compound	density (experimental) [g/cm³]
GaAs (393 K)	5.275
Dy2Pb3Sn3S12 (orthorhombic, calculated from X-ray cell)	6.194
Be3Al2Si6O18 (beryl)	2.8
LiBH4 (Pnma, polycrystal, orthorhombic, X-ray density from lattice parameters, 298 K)	0.667
Zn3P2 (P42/nmc, tetragonal D5_9 type)	4.55
Fe3C (rhombic)	7.69
MgSiO3 (amorphous, glass)	2.758
Ti2Be17 (rhombohedral)	2.46